- HgSe (for Hg-Se): bond length (experimental) 2.6 Å
- SiO2 (amorphous, film, thermal, pyrolytic and steam-grown oxides alike, for Si-O): bond length (experimental) 1.6 Å
- ZnSe (ZnS type, for Zn-Se): bond length (experimental) 2.4 Å
- CsCl (for Cs-Cl): bond length (experimental) 3.6 Å
- UB2 (shortest U-U distance, for U-U): bond length (experimental) 3.1 Å
- Si3N4 (for Si-N): bond length (experimental) 1.7 Å
- ZnCO3 (R-3c, smithsonite, for C-O): bond length (experimental) 1.3 Å
- LaIr2Si2 (for Ir-Si): bond length (experimental) 2.4 Å